Laboratory data

When Nb (Im-3m, bcc, 99.95% pure, 873 K) is measured, the thermal conductivity is 65 W/(m K).

Researchers measured NiO (ceramic, corrected to zero porosity, 673 K) and found that its thermal conductivity is 7.2 W/(m K).

Researchers measured Fe2O3 (1273 K) and found that its thermal conductivity is 2.4 W/(m K).

Researchers measured Yb1.5Lu1.5Al5O12 (garnet, 50% Yb doped) and found that its thermal conductivity is 7.1 W/(m K).

Researchers measured AlN (P63mc, wurtzite, 300 K) and found that its thermal conductivity is 280 W/(m K).

Researchers measured Al2O3 (ceramic, corundum, 373 K) and found that its thermal conductivity is 30 W/(m K).

Researchers measured Si (from fitted correlation, 298 K) and found that its thermal conductivity is 152 W/(m K).

When ZrSiO4 (zircon, 1273 K) is measured, the thermal conductivity is 3.7 W/(m K).

Researchers measured SiC and found that its thermal conductivity is 88 W/(m K).

When UO2 (373 K) is measured, the thermal conductivity is 8.4 W/(m K).

Researchers measured H2O (ice, representative solid-phase value) and found that its thermal conductivity is 2.2 W/(m K).

Researchers measured ZrSiO4 (ceramic, zircon, 298 K) and found that its thermal conductivity is 8 W/(m K).

When Cu5FeS4 (bornite, high-temperature phase, lattice part) is measured, the thermal conductivity is 0.5 W/(m K).

Researchers measured Ta (400 K) and found that its thermal conductivity is 54 W/(m K).

Researchers measured YB66 (Fm-3c, approximate, 300 K) and found that its thermal conductivity is 2 W/(m K).

When Hg (solid, pure, solid, 83 K) is measured, the thermal conductivity is 33 W/(m K).

Researchers measured NdB6 (Pm-3m, CaB6 type) and found that its thermal conductivity is 47 W/(m K).

When Bi (373 K) is measured, the thermal conductivity is 7.2 W/(m K).

Researchers measured Mg2Si (lattice part, approximate, 300 K) and found that its thermal conductivity is 8 W/(m K).

Researchers measured BeO (ceramic, 99.5% BeO, Japanese grade, 373 K) and found that its thermal conductivity is 193 W/(m K).

Researchers measured Ni (80 K) and found that its thermal conductivity is 210 W/(m K).

When Ge (Fd-3m, diamond, 293 K) is measured, the thermal conductivity is 63 W/(m K).

When MgO (ceramic, bulk density 3.21 g/cm3, 366.5 K) is measured, the thermal conductivity is 32 W/(m K).

When Au (173 K) is measured, the thermal conductivity is 331 W/(m K).

When Si3N4 (ceramic, commercial substrate ceramic) is measured, the thermal conductivity is 60 W/(m K).

Researchers measured Pr0.9Fe4Sb12 (filled skutterudite, 298 K) and found that its thermal conductivity is 3.6 W/(m K).

Researchers measured W (bulk, 300 K) and found that its thermal conductivity is 174 W/(m K).

When Cu0.706Zn0.294 (brass, nominal 70Cu-30Zn by weight, 293 K) is measured, the thermal conductivity is 109 W/(m K).

When (GeTe)0.95(Bi2Te3)0.05 (p-type, 673 K) is measured, the thermal conductivity is 2 W/(m K).

When Rh is measured, the thermal conductivity is 148 W/(m K).

Researchers measured Al2O3 (ceramic, 99.9 wt% alumina, 298 K) and found that its thermal conductivity is 39 W/(m K).

When Cd (99.995%, annealed, 300 K) is measured, the thermal conductivity is 95 W/(m K).